Measurements on PbSe (n-type, band edge, L-point ellipsoid, transverse, 1.2 to 4.2 K) yield an electron mass of 0.04 m_e.
By experiment, one obtains for AlSb (approximate) an electron mass of 0.3 m_e.